Values from experiment

CdO (Fm-3m, NaCl structure, neutral-atom scattering factors, diffraction) | experimental | Debye temperature 255 K
Ar (solid, representative value) | experimental | Debye temperature 85 K
Zn (derived from measured sound speeds, elastic) | experimental | Debye temperature 320 K
LiI (from measurements near half the Debye temperature) | experimental | Debye temperature 280 K